composition & method & zone-centre LO phonon [cm⁻¹] \\
\hline
CdS0.27Se0.73 (A1, lower of two modes, along c) & experiment & 207.5 \\